Q: What activation energy of diffusion has been measured for Mg (self-diffusion, for Mg)?
A: 1.4 eV.

Task: give the experimental result for GaAs (for Mg).
Answer: activation energy of diffusion 1.9 eV

Task: give the experimental result for Si (approximate value, for B).
Answer: activation energy of diffusion 3.7 eV

Task: give the experimental result for GaAs (apparent activation energy, for Mg).
Answer: activation energy of diffusion 2.7 eV

Q: What activation energy of diffusion has been measured for Sn (β, for Sn, along c)?
A: 1.1 eV.

Q: What activation energy of diffusion has been measured for ZrH1.60 (cubic fcc, for H, 300 to 564 K)?
A: 0.5 eV.

Q: What activation energy of diffusion has been measured for GaAs (for S, 973 to 1273 K)?
A: 1.6 eV.

Task: give the experimental result for Zr0.85Ca0.15O1.85 (cubic fluorite, for O, 973 to 1373 K).
Answer: activation energy of diffusion 1.2 eV